Researchers measured NaAlSi3O8 (at 589 nm, high-temperature albite, synthetic, middle principal value) and found that its refractive index is 1.532.

When Ni2(CO3)(OH)2(H2O) (at 589 nm, otwayite, greatest principal value) is measured, the refractive index is 1.72.

When KAlSi3O8 (at 480 nm, sanidine, middle principal value) is measured, the refractive index is 1.5311.

Researchers measured KAlSi2O6 (at 589 nm, leucite, single listed value) and found that its refractive index is 1.51.

When WO3 (film) is measured, the refractive index is 1.99.

When CaHPO4(H2O)2 (at 589 nm, brushite) is measured, the refractive index is 1.557.

Researchers measured CaAl2Si2O8 (P63/mcm, at 589 nm, hexagonal, along c) and found that its refractive index is 1.59.

Researchers measured K6Nd4(SO4)9(H2O)8 (C2/c, at 488 nm, monoclinic, least principal value, 298 K) and found that its refractive index is 1.551.

When CaHPO4 (at 589 nm, triclinic, greatest principal value) is measured, the refractive index is 1.64.

When SiO2 (amorphous, at 632 nm, 298 K) is measured, the refractive index is 1.5.

Researchers measured CdSe (film, IR) and found that its refractive index is 2.42.

When InSb (at 633 nm) is measured, the refractive index is 4.249.

When ZrO2 (film, evaporated at 6.5e-3 Pa, substrate 30 C) is measured, the refractive index is 1.84.

When KAlSi3O8 (at 486 nm, sanidine, least principal value) is measured, the refractive index is 1.5256.

When GaSb (at the band-gap energy) is measured, the refractive index is 3.92.

Researchers measured Al2O3 (at 579 nm, sapphire, 293 K) and found that its refractive index is 1.769.

When Ca2Zr(SiO3)4 (at 589 nm, least principal value) is measured, the refractive index is 1.653.

Researchers measured Cu (at 578 nm, bulk sample) and found that its refractive index is 0.325.

Researchers measured NH4H2PO4 (at 577 nm, tetragonal, along c, 223 K) and found that its refractive index is 1.4798.

Researchers measured NH4I (Fm-3m, at 486 nm, rock-salt) and found that its refractive index is 1.7269.

When SiO2 (at 768 nm, hexagonal, along c, 291 K) is measured, the refractive index is 1.5479.

Researchers measured SiO2 (amorphous, at 404.66 nm, 744 K) and found that its refractive index is 1.4757.

Researchers measured KBr (at 589 nm) and found that its refractive index is 1.5594.

When CaMgSi2O6 (C2/c, at 589 nm, diopside, natural, about 2% Fe, middle principal value) is measured, the refractive index is 1.675.

Researchers measured Sb2S3 (Pnma, at 589 nm, D5_8 type, least principal value) and found that its refractive index is 3.41.

When CsThF5 (at 589 nm, least principal value) is measured, the refractive index is 1.528.

Researchers measured BaTiO3 (P4mm, at 632.8 nm, tetragonal, along c, 291.65 K) and found that its refractive index is 2.363.

When BaB2O4 (at 532 nm, α, in the basal plane) is measured, the refractive index is 1.6749.

When Cs2SiF6 (at 589 nm) is measured, the refractive index is 1.3847.

Researchers measured CuBr (at 632.8 nm) and found that its refractive index is 2.102.

When SiO2 (amorphous, at 2325.4 nm, 293 K) is measured, the refractive index is 1.4329.

Researchers measured TlAl(SO4)2(H2O)12 (at 589 nm) and found that its refractive index is 1.4975.